Experimental results

formula, source, refractive index
"Al2O3 (at 3300 nm, sapphire)", measured, 1.7
"CdS (P63mc, at 1500 nm, wurtzite, along c)", measured, 2.312